ZnO (for Ga) by measurement -> activation energy of diffusion 3.75 eV
Cu (Fm-3m, fcc, for Zn) by measurement -> activation energy of diffusion 1.9588 eV
ThO2 (Fm-3m, fluorite, self-diffusion, for O) by measurement -> activation energy of diffusion 2.8 eV
KBr (bulk diffusion, approximate value, for Br) by measurement -> activation energy of diffusion 2.6 eV
Ge (for Pb, 1073 K) by measurement -> activation energy of diffusion 3.6 eV
HfO2 (film, monoclinic, bulk cation diffusion, ALD film with constant non-equilibrium cation vacancy concentration, for cation) by measurement -> activation energy of diffusion 2.1 eV
Ni (at 0.62-0.93 of melting point, for Cu) by measurement -> activation energy of diffusion 2.64 eV
BaO (in Ba vapour, via oxygen vacancies, for O, 1073 to 1573 K) by measurement -> activation energy of diffusion 2.8 eV